Reported measurements

| composition | magnetic order, experimental |
|---|---|
| SmMn6Ge6 | ferromagnetic |
| Bi2Fe4O9 (mullite) | antiferromagnetic |
| Fe8N (α′, 298 K) | ferromagnetic |
| CrGeTe3 (bilayer, Heisenberg type) | ferromagnetic |
| Pt3Fe (atomically ordered state, before irradiation) | antiferromagnetic |
| MnTe2 (Pa-3, pyrite, first type (AF1) ordering) | antiferromagnetic |
| Co0.779Gd0.221 (amorphous) | ferrimagnetic |
| FePt (ordered superlattice) | ferromagnetic |
| FeSiO3 (orthoferrosilite, linear antiferromagnet, spins cant below 10 K) | antiferromagnetic |
| Ni (cubic) | ferromagnetic |
| RbFeF4 | antiferromagnetic |
| BaIrO3 (9R, weak ferromagnet) | ferromagnetic |
| CrS (C2/c, monoclinic) | antiferromagnetic |
| NpNi2 (Fd-3m, cubic Laves phase (MgCu2 type)) | ferromagnetic |
| PuAs | ferromagnetic |
| NaMnBi (P4/nmm, PbFCl type) | antiferromagnetic |
| Fe2O3 (hematite, below 260 K; weak ferromagnet above) | antiferromagnetic |
| FeS1.14 (pyrrhotite, antiferromagnetic in about 20 degrees below the Neel transition) | ferrimagnetic |
| CeOFeAs (Ce 4f moments, below about 4 K, for Ce) | antiferromagnetic |
| CrSb (hexagonal layer) | antiferromagnetic |
| Ba7CuFe6F34 (4.2 K) | antiferromagnetic |
| Ni0.47Co0.53O | antiferromagnetic |
| EuO (Fm-3m, rocksalt, stoichiometric) | ferromagnetic |
| Ba0.15La0.85CoO3 | ferromagnetic |
| BaFeF4 (Cmc21) | antiferromagnetic |
| CsMnF4 (layered ferromagnet) | ferromagnetic |
| Ga0.937Mn0.063N (film) | ferromagnetic |
| CsCoCl3 | antiferromagnetic |
| Zn0.93Mn0.07O (P63mc, film, wurtzite) | ferromagnetic |
| Gd2NiGe3 (polycrystal, AlB2-derived hexagonal) | antiferromagnetic |
| MnSe2 (Pa-3, pyrite, mixture of third and first kinds, low temperature) | antiferromagnetic |
| NH4CoF3 (with weak spontaneous moment) | antiferromagnetic |